{"formula": "PbSe (2.7e+19 carriers per cm³, total, p-type, Na and Cl doped, grown with 3 NaCl per PbSe, 298 K)", "source": "measured", "thermal conductivity [W/(m K)]": 2.54}
{"formula": "Al2O3 (ceramic, typical substrate material)", "source": "measured", "thermal conductivity [W/(m K)]": 28}
{"formula": "W (373 K)", "source": "measured", "thermal conductivity [W/(m K)]": 167.4}
{"formula": "NaBr (polycrystal, pressed compact, 273 K)", "source": "measured", "thermal conductivity [W/(m K)]": 2.38}
{"formula": "CaYAlO4 (Nd-doped, along c, 298 K)", "source": "measured", "thermal conductivity [W/(m K)]": 3.3}
{"formula": "Cd (291 K)", "source": "measured", "thermal conductivity [W/(m K)]": 90.8}
{"formula": "SiC (ceramic, commercial dense grade, nil apparent porosity, 323 K)", "source": "measured", "thermal conductivity [W/(m K)]": 125}
{"formula": "Be (approximate, at unspecified elevated temperature)", "source": "measured", "thermal conductivity [W/(m K)]": 69.2}
{"formula": "I (273.2 K)", "source": "measured", "thermal conductivity [W/(m K)]": 0.5}
{"formula": "Al2O3 (ceramic, 99.5% alumina, nominal, 298 K)", "source": "measured", "thermal conductivity [W/(m K)]": 36.84}
{"formula": "Na (bcc, 293 K)", "source": "measured", "thermal conductivity [W/(m K)]": 140}
{"formula": "TiO2 (1273 K)", "source": "measured", "thermal conductivity [W/(m K)]": 3.31}
{"formula": "AgPb100InTe102 (lattice part, at high temperature (exact temperature not stated))", "source": "measured", "thermal conductivity [W/(m K)]": 0.79}
{"formula": "UO2 (ceramic, 95% dense, 773 K)", "source": "measured", "thermal conductivity [W/(m K)]": 4.2}
{"formula": "H2O (ice, 253 K)", "source": "measured", "thermal conductivity [W/(m K)]": 2.45}
{"formula": "Al2O3 (ceramic, 99.8% alumina, sintered, not fully dense, 373 K)", "source": "measured", "thermal conductivity [W/(m K)]": 23}
{"formula": "NH4Br (polycrystal, solid, pressed at 8000 atm, 83 K)", "source": "measured", "thermal conductivity [W/(m K)]": 6.7}
{"formula": "Al2O3 (ceramic, high-density alumina)", "source": "measured", "thermal conductivity [W/(m K)]": 25.6}
{"formula": "Mg", "source": "measured", "thermal conductivity [W/(m K)]": 159.6}
{"formula": "Ag6In4.4Sb61Te28.6 (amorphous, film)", "source": "measured", "thermal conductivity [W/(m K)]": 0.2}
{"formula": "SiC (373 K)", "source": "measured", "thermal conductivity [W/(m K)]": 310}
{"formula": "AlN (P63mc, polycrystal, wurtzite, polycrystalline substrate, higher-conductivity grade)", "source": "measured", "thermal conductivity [W/(m K)]": 170}
{"formula": "MgO (300 K)", "source": "measured", "thermal conductivity [W/(m K)]": 58}
{"formula": "Hf (293 K)", "source": "measured", "thermal conductivity [W/(m K)]": 23.1}
{"formula": "Tl5Te3 (polycrystal, In5Bi3 type, lattice part, hot-pressed, approximate)", "source": "measured", "thermal conductivity [W/(m K)]": 1}
{"formula": "Zr (73 K)", "source": "measured", "thermal conductivity [W/(m K)]": 37}
{"formula": "Ta (bcc, 300 K)", "source": "measured", "thermal conductivity [W/(m K)]": 57}
{"formula": "PuS (923 K)", "source": "measured", "thermal conductivity [W/(m K)]": 15.5}
{"formula": "Ni (400 K)", "source": "measured", "thermal conductivity [W/(m K)]": 80}
{"formula": "Al2SiO5 (kyanite, along b, 311 K)", "source": "measured", "thermal conductivity [W/(m K)]": 16.6}
{"formula": "C (graphite, pyrolytic graphite, along c, 1000 K)", "source": "measured", "thermal conductivity [W/(m K)]": 1.6}
{"formula": "Al2O3 (film, 100 nm film, in-plane, converted from thermal diffusivity, 298 K)", "source": "measured", "thermal conductivity [W/(m K)]": 1}